When BaUO4 (298 K) is measured, the standard entropy is 168.7 J/(mol K).
Researchers measured Hg2Cl2 (298 K) and found that its standard entropy is 192.6 J/(mol K).
Researchers measured Cs (Im-3m, 298.15 K) and found that its standard entropy is 85.15 J/(mol K).
When K (bcc, 298 K) is measured, the standard entropy is 64.7 J/(mol K).
Researchers measured VO (face-centred, 298 K) and found that its standard entropy is 39 J/(mol K).
When AgBr (298 K) is measured, the standard entropy is 107.16 J/(mol K).
Researchers measured CoCl2 (CdCl2 type, 298 K) and found that its standard entropy is 109 J/(mol K).
When Tl (α, 298 K) is measured, the standard entropy is 64.21 J/(mol K).
When Th (298 K) is measured, the standard entropy is 52 J/(mol K).
When Cd3(SO4)3(H2O)8 (298.1 K) is measured, the standard entropy is 722 J/(mol K).
Researchers measured MnB2 (298 K) and found that its standard entropy is 34.5 J/(mol K).
When Na2CO3(H2O)10 (298 K) is measured, the standard entropy is 563 J/(mol K).
Researchers measured ZrBr3 (P63/mcm, hexagonal, 298 K) and found that its standard entropy is 172.04 J/(mol K).
When NaBr (298 K) is measured, the standard entropy is 85.77 J/(mol K).
When CdSe (α, 298.15 K) is measured, the standard entropy is 84.5 J/(mol K).
When ZnSO4 (298 K) is measured, the standard entropy is 110 J/(mol K).
When CuSeO3 (Pbca, orthorhombic, 298 K) is measured, the standard entropy is 103.5 J/(mol K).
Researchers measured Cr7C3 (298 K) and found that its standard entropy is 200.64 J/(mol K).
Researchers measured Hg2Cl2 (298 K) and found that its standard entropy is 195.8 J/(mol K).
When Mg3(AsO4)2 (298.15 K) is measured, the standard entropy is 225.1 J/(mol K).
When Se (amorphous) is measured, the standard entropy is 48 J/(mol K).
Researchers measured MgSiO3 (enstatite, 298 K) and found that its standard entropy is 66.25 J/(mol K).
When NiCl2 (R-3m, CdCl2 type, 298 K) is measured, the standard entropy is 97.7 J/(mol K).
Researchers measured Sr (Fm-3m, fcc, 298 K) and found that its standard entropy is 55 J/(mol K).